compound	density (experimental) [g/cm³]
Ge3N4 (orthorhombic, 298 K)	5.25
H2O (P41212, ice III, metastable at atmospheric pressure, 110 K)	1.15